Measured properties

By experiment, one obtains for ZnAl2O4 a melting point of 1950 °C.

By experiment, one obtains for Co (coarsely rounded value) a melting point of 1500 °C.

Measurements on WB yield a melting point of 2800 °C.

By experiment, one obtains for LiClO4(H2O)3 (congruent, trihydrate) a melting point of 95.1 °C.

By experiment, one obtains for LiBO2 a melting point of 846 °C.

By experiment, one obtains for KCl (face-centered cubic) a melting point of 770 °C.

By experiment, one obtains for Sb (silvery) a melting point of 630.74 °C.

By experiment, one obtains for NOCl (solid) a melting point of -59.7 °C.

By experiment, one obtains for CaAl2O4 (P21/c, monoclinic) a melting point of 1602 °C.

Measurements on Mo5Si3 yield a melting point of 2120 °C.

Measurements on N2H4 (solid) yield a melting point of 1.4 °C.

Measurements on LiAlSiO4 (β-eucryptite, hexagonal) yield a melting point of 1388 °C.

Measurements on ZnS (hexagonal) yield a melting point of 1718 °C.

Measurements on NaBr (Fm-3m, NaCl type) yield a melting point of 747 °C.

Measurements on Tb3Ga5O12 (garnet) yield a melting point of 1725 °C.

Measurements on SrBi2O4 (incongruent) yield a melting point of 940 °C.